Laboratory data

- CuZn (β, ordered, 45.65-48.1 at.% Zn, curved Arrhenius plot, linear approximation, for Zn, 653 to 723 K): activation energy of diffusion (measured) 44.23 kcal/mol
- Ag (for Ru, 1066 to 1218 K): activation energy of diffusion (measured) 65.8 kcal/mol
- Fe (Fm-3m, γ, for H): activation energy of diffusion (measured) 10 kcal/mol
- Al (Fm-3m, fcc, for Cu): activation energy of diffusion (measured) 32.6 kcal/mol